Measured properties

Measurements on K2Cu(SO4)2(H2O)6 (at 589 nm, cyanochroite, least principal value) yield a refractive index of 1.4836.
Measurements on As2S3 (amorphous, at 4000 nm) yield a refractive index of 2.4116.
By experiment, one obtains for Ga (film, at 420 nm, thin solid film) a refractive index of 0.9555.
Measurements on Na2Mg(SO4)2(H2O)4 (at 589 nm, blödite, middle principal value) yield a refractive index of 1.4855.
By experiment, one obtains for CuCl2(H2O)2 (at 589 nm, greatest principal value, 298 K) a refractive index of 1.731.
Measurements on SiO2 (at 56000 nm, quartz, in the basal plane) yield a refractive index of 2.18.
By experiment, one obtains for BaTiO3 (at 600 nm, along c) a refractive index of 2.35.
Measurements on GeSb2Te4 (Fm-3m, film, at 650 nm, rock salt, metastable crystalline) yield a refractive index of 3.6.
Measurements on RbIn(SO4)2(H2O)12 (at 656 nm, alum, relative to air, 276 to 286 K) yield a refractive index of 1.4613.
Measurements on GaP (at 1030 nm) yield a refractive index of 3.12.
Measurements on Zn3(PO4)2(H2O)4 (Pnma, at 589 nm, hopeite, Rhodesia, 2V 37 deg, middle principal value) yield a refractive index of 1.598.
By experiment, one obtains for CuAl6(PO4)4(OH)8(H2O)5 (at 589 nm, turquoise, least principal value) a refractive index of 1.61.
By experiment, one obtains for TiO2 (I41/amd, film, at 400 nm, anatase, polycrystalline film) a refractive index of 2.9.
By experiment, one obtains for CuInSe2 (film, at 10000 nm, polycrystalline film, 300 K) a refractive index of 2.8.
Measurements on Al6B2O12 (at 589 nm, orthorhombic, middle principal value) yield a refractive index of 1.603.
Measurements on Si3N4 (amorphous, film, sputtered film, middle of transparent range) yield a refractive index of 1.95.
By experiment, one obtains for Fe3O4 (at 589 nm, magnetite, cubic) a refractive index of 2.42.
Measurements on TiO2 (P42/mnm, powder, rutile, pigment, visible) yield a refractive index of 2.76.
Measurements on ZnSe (at 299792 nm, at 1 THz) yield a refractive index of 3.021.
Measurements on CuCl (F-43m, at 532 nm, zincblende) yield a refractive index of 2.012.
By experiment, one obtains for Ni (red light) a refractive index of 1.89.
Measurements on K2Mg2(SO4)3 (P213, at 671 nm, langbeinite, natural, Hall, Tyrol) yield a refractive index of 1.5323.
Measurements on (PbMg0.3333Nb0.6667O3)0.74(PbTiO3)0.26 (at 633 nm, poled along <111>, in the basal plane, 298 K) yield a refractive index of 2.584.
By experiment, one obtains for NaKMn(Si2O5)2 (at 589 nm, middle principal value) a refractive index of 1.551.
Measurements on BaSO4 (Pnma, at 589 nm, baryte, natural, about 2% Sr, least principal value) yield a refractive index of 1.6357.
By experiment, one obtains for Y2O3 (film, cubic, ALD film) a refractive index of 1.8.
By experiment, one obtains for CaCO3 (R-3c, at 670.8 nm, calcite, Li alpha line, along c) a refractive index of 1.4842.
By experiment, one obtains for Rh (at 563.18 nm) a refractive index of 2.
Measurements on Ca4Mg(AsO3OH)2(AsO4)2(H2O)11 (P-1, at 589 nm, picropharmacolite, greatest principal value) yield a refractive index of 1.64.
Measurements on MgF2 (at 589 nm, sellaite, least principal value) yield a refractive index of 1.378.
By experiment, one obtains for Na4K3Mg(CrO4)B24O39(OH)(H2O)12 (P-31c, at 589 nm, iquiqueite, along c) a refractive index of 1.447.
By experiment, one obtains for KBr (at 1000 nm) a refractive index of 1.54.